Reported measurements

composition	melting point (lab-measured) [°C]
LiF (Fm-3m, NaCl structure)	845
CsTiBr3	885
TaBr5	256
Rb3CrCl6	834
Mn2P	1326
Ca2PO4Cl (incongruent)	1040
Gd	1320
CBr4	93
Mn	1246
CrSi2 (hexagonal)	1475
KCNS	171
NiAl2O4	2200